Laboratory data

- CaWO4: melting point (experimental) 1570 °C
- B2H6: melting point (experimental) -166 °C
- Zr0.85Y0.3O2.15 (Fm-3m, cubic zirconia, ZrO2 with 15 mol% Y2O3): melting point (experimental) 2680 °C
- CsMn4Cl9: melting point (experimental) 537 °C
- CaLa4(SiO4)3O: melting point (experimental) 2180 °C
- LaCl3: melting point (experimental) 850 °C
- Ag0.93Pt0.07 (12 wt% Pt): melting point (experimental) 970 °C
- Na (rounded to nearest 10 C): melting point (experimental) 100 °C
- Re (rounded to nearest 100 °C): melting point (experimental) 3200 °C
- Ti (approximate): melting point (experimental) 1670 °C
- Fe0.95O (wustite, in equilibrium with iron, approximate composition): melting point (experimental) 1370 °C
- CoS (congruent): melting point (experimental) 1200 °C
- AsI3: melting point (experimental) 136 °C
- FeO (rock salt): melting point (experimental) 1380 °C
- W (Im-3m, bcc): melting point (experimental) 3400 °C
- KSCN: melting point (experimental) 179 °C
- Cs: melting point (experimental) 28 °C
- XeF4 (solid, approximate): melting point (experimental) 114 °C
- KNO3: melting point (experimental) 337 °C
- S: melting point (experimental) 116 °C
- Hf: melting point (experimental) 2210 °C
- LiClO3(H2O)3 (congruent): melting point (experimental) 8.1 °C
- (FSNO)3 (cis isomer, molecular solid): melting point (experimental) 17 °C
- Al18B4O33 (approximate): melting point (experimental) 1950 °C